Experimental results

compound	thermal conductivity (lab-measured) [W/(m K)]
Ga2O3 (β, floating-zone grown, along [010])	29
Mo5Si3 (293 K)	21.771
GaAs (300 K)	52
TiB2 (ceramic, hot-pressed at 1700 °C, no additive, 873 K)	67.5